Experimental results

Measurements on CuFe2(SO4)4(H2O)6 (at 589 nm, ransomite, greatest principal value) yield a refractive index of 1.7.

By experiment, one obtains for Al2O3 (R-3c, at 700 nm, corundum, grown by heat exchanger method, in the basal plane) a refractive index of 1.8.